In the laboratory, H4Fe(CN)6 (298 K) shows a density of 1.536 g/cm³.
In the laboratory, Tl2LiScCl6 (undoped) shows a density of 4.43 g/cm³.
In the laboratory, InP shows a density of 4.74 g/cm³.
According to lab measurements, PbS (1388 K) has a density of 7.072 g/cm³.
According to lab measurements, SiC (alpha) has a density of 3.15 g/cm³.
According to lab measurements, Pd (annealed, 296 K) has a density of 12.023 g/cm³.
In the laboratory, MgPdF6 (R-3, LiSbF6 type) shows a density of 4.21 g/cm³.
In the laboratory, Li2PdF6 (Na2SnF6 type) shows a density of 4 g/cm³.
In the laboratory, (NH4)Fe3(SO4)2(OH)6 (ammoniojarosite, printed as relative density) shows a density of 3.028 g/cm³.
According to lab measurements, CeGa6 (P4/nbm, PuGa6 type, X-ray density) has a density of 6.59 g/cm³.
According to lab measurements, Na0.8Ca0.2Al1.2Si2.8O8 (oligoclase, specific gravity) has a density of 2.64 g/cm³.
According to lab measurements, PbMoO4 (wulfenite, 298 K) has a density of 6.92 g/cm³.
In the laboratory, LiNaZrSi6O15 (zektzerite) shows a density of 2.79 g/cm³.
According to lab measurements, Ca2Cu(OH)4(B(OH)4)2 (henmilite) has a density of 2.53 g/cm³.
In the laboratory, Ti (P63/mmc, α, hexagonal close-packed, 298 K) shows a density of 4.51 g/cm³.
In the laboratory, BaPdF4 (I4/mcm, KBrF4 type) shows a density of 5.17 g/cm³.